Measured properties

Ni3Al | lab-measured | melting point 1400 °C
PH3 (triple point) | lab-measured | melting point -134 °C